BaNa4Ti2B2Si10O30 (leucosphenite) by measurement -> monoclinic angle β 93.4 °
Ba4LaGe3SbSe13 by measurement -> monoclinic angle β 103.46 °